compound, source, refractive index
"Fe2Al2(UO2)2(PO4)4(SO4)(OH)2(H2O)20 (at 589 nm, coconinoite, least principal value)", measured, 1.6
"GaN (at 1000 nm, wurtzite)", measured, 2.3
CsCl (at 589 nm), measured, 1.6
"CdSe (at 3000 nm, in the basal plane)", measured, 2.5
"Nd2O3 (film, at 550 nm, varies with substrate temperature)", measured, 2
Cs3Sb (at 405 nm), measured, 2
"CaSO4 (at 589 nm, anhydrite, single value for anisotropic crystal)", measured, 1.6
"NaLiSi2O5(H2O)2 (C2/c, at 589 nm, silinaite, greatest principal value)", measured, 1.5
"Ca7Mg(SiO4)4 (Pnn2, at 589 nm, bredigite, least principal value)", measured, 1.7
LiI (Tl- or Eu-doped scintillator), measured, 1.9
"NaFe(SO4)2(H2O)6 (C2/c, at 589 nm, amarillite, greatest principal value)", measured, 1.6
"Mg3Pr2(NO3)12(H2O)24 (at 589 nm, along c)", measured, 1.5